Laboratory data

CuGaSe2 (I-42d, A transition, transmission, 120 to 300 K) | measured | temperature slope of the gap -0.21 meV/K
AgSbS2 (653 to 676 K) | measured | temperature slope of the gap -0.158 meV/K
Si (approximate, 100 to 400 K) | measured | temperature slope of the gap -0.24 meV/K
PbSe (Fm-3m, NaCl type, 300 K) | measured | temperature slope of the gap 0.5 meV/K
AlSb | measured | temperature slope of the gap -0.3 meV/K
CuInSe2 (I-42d, chalcopyrite, absorption, 150 to 300 K) | measured | temperature slope of the gap -0.14 meV/K
TiO2 (P42/mnm, rutile, thermal gap, high-temperature linear slope, high-temperature equilibrium conductivity) | measured | temperature slope of the gap -0.66 meV/K
ZnTe | measured | temperature slope of the gap -0.52 meV/K
CdTe (zincblende) | measured | temperature slope of the gap -0.4 meV/K
BaTiO3 (tetragonal, unpolarized light, near the tetragonal-cubic transition, optical absorption edge) | measured | temperature slope of the gap -0.7 meV/K
Mg2Sn (Fm-3m) | measured | temperature slope of the gap -0.35 meV/K
Si (amorphous, film, hydrogenated a-Si:H, intrinsic) | measured | temperature slope of the gap -0.35 meV/K
Ag2In2SiS6 (100 to 300 K) | measured | temperature slope of the gap -0.55 meV/K
LiH3(SeO3)2 (optical gap, optical absorption edge, 293 K) | measured | temperature slope of the gap -2 meV/K
PbS (direct gap, linear region above about 75 K) | measured | temperature slope of the gap 0.51 meV/K
ZnS (zincblende) | measured | temperature slope of the gap -0.5 meV/K
InP (zincblende, 300 K) | measured | temperature slope of the gap -0.29 meV/K
CdTe (direct gap, linear fit, optical absorption) | measured | temperature slope of the gap -0.41 meV/K
Hg0.67Cd0.33Te (optical absorption, 4.2 to 300 K) | measured | temperature slope of the gap 0.17 meV/K
CuInSe2 (I-42d, chalcopyrite) | measured | temperature slope of the gap -0.11 meV/K
HgTe (inverted (negative) gap, 300 K) | measured | temperature slope of the gap 0.56 meV/K
Ag3SbS3 (film, pyrargite) | measured | temperature slope of the gap -0.8 meV/K
Te (trigonal, 100 to 300 K) | measured | temperature slope of the gap -0.04 meV/K
Te3Cl2 (optical absorption) | measured | temperature slope of the gap -0.931 meV/K
GaAs (amorphous, optical gap, linear coefficient) | measured | temperature slope of the gap -0.38 meV/K
PbSe (recombination radiation spectrum) | measured | temperature slope of the gap 0.44 meV/K
Ga0.47In0.53As (derivative of Varshni fit to measured gap, 298 K) | measured | temperature slope of the gap -0.37 meV/K
BaTiO3 (cubic, unpolarized light, near the tetragonal-cubic transition, optical absorption edge) | measured | temperature slope of the gap -0.7 meV/K
GaN (P63mc, wurtzite, 298 K) | measured | temperature slope of the gap -0.42 meV/K
As2Se3 (P21/c) | measured | temperature slope of the gap -0.8 meV/K
Ag2In2GeS6 (100 to 300 K) | measured | temperature slope of the gap -0.4 meV/K
Al2Se3 (α, monoclinic) | measured | temperature slope of the gap -1.12 meV/K